Laboratory data

- Cr (sublimation enthalpy): cohesive energy (experimental) 397 kJ/mol
- Eu (standard enthalpy of atomisation): cohesive energy (experimental) 180 kJ/mol
- Sr (enthalpy of atomization at room temperature, 298 K): cohesive energy (experimental) 165 kJ/mol
- Sc (enthalpy of atomisation at 298.15 K, 298 K): cohesive energy (experimental) 380.7 kJ/mol